By experiment, one obtains for KAl3Si3O10(OH)2 (C2/c, powder, muscovite 2M1, mean over octahedral Al site, including Al-OH, for Al-O, 293 K) a bond length of 1.968 Å.
By experiment, one obtains for Mg2SiO4 (Pnma, forsterite, Mg(1)-O(2) bond, for Mg-O, 298 K) a bond length of 2.067 Å.
Measurements on DyNi2Si2 (I4/mmm, ThCr2Si2 type, for Ni-Si) yield a bond length of 2.284 Å.
Measurements on Cd0.66Mn2.34Fe(PO4)3 (mean of P2 tetrahedron, for P-O) yield a bond length of 1.54 Å.